PbO (298 K) | experimental | standard entropy 65 J/(mol K)
ZrO2 (298 K) | experimental | standard entropy 50 J/(mol K)